According to lab measurements, W (at 590 nm, mean reflectance) has a reflectance of 54 %.
According to lab measurements, FeTiO3 (R-3, at 600 nm, ilmenite, maximum) has a reflectance of 20 %.